Researchers measured Nd (standard enthalpy of atomisation from the element's standard state, not 0 K energy) and found that its cohesive energy is 328 kJ/mol.
When CaCO3 (enthalpy of atomisation at 298 K, 298.15 K) is measured, the cohesive energy is 2849.3 kJ/mol.
When KNO3 (enthalpy of atomisation at 298.15 K, 298.15 K) is measured, the cohesive energy is 1804.1 kJ/mol.
When V (standard atomization enthalpy) is measured, the cohesive energy is 515 kJ/mol.
When Ta (sublimation enthalpy) is measured, the cohesive energy is 780 kJ/mol.
When Rb (standard enthalpy of atomisation, 298 K) is measured, the cohesive energy is 85.8 kJ/mol.
When Ti (standard enthalpy of atomization, 298 K) is measured, the cohesive energy is 470 kJ/mol.
Researchers measured Rb (Im-3m, bcc, sublimation enthalpy at 298 K, 298 K) and found that its cohesive energy is 80.9 kJ/mol.
Researchers measured Ir (standard atomization enthalpy) and found that its cohesive energy is 665 kJ/mol.
When Na (sublimation enthalpy, 298 K) is measured, the cohesive energy is 109 kJ/mol.
When Mg (enthalpy of atomisation at 298 K, not 0 K, 298 K) is measured, the cohesive energy is 146.4 kJ/mol.
Researchers measured Na (Im-3m, bcc, enthalpy of atomisation) and found that its cohesive energy is 107.3 kJ/mol.
Researchers measured Gd (standard enthalpy of atomisation from the element's standard state, not 0 K energy) and found that its cohesive energy is 397.5 kJ/mol.
When Mo (heat of atomization at 298 K, 298 K) is measured, the cohesive energy is 659 kJ/mol.
Researchers measured Sn (enthalpy of atomization of the standard state, 298 K) and found that its cohesive energy is 301 kJ/mol.
Researchers measured Lu (heat of sublimation at 25 C, 298 K) and found that its cohesive energy is 427.6 kJ/mol.